Experimental results

| composition | activation energy of ionic conduction [kJ/mol], measured |
|---|---|
| Na4.2Y0.6Te0.3Si2.7O9 (ceramic, Na5YSi4O12 type, grain part, glass-ceramic crystallized 1000 C 5 h, for Na) | 20 |
| NaBr (extrinsic, for Na) | 77 |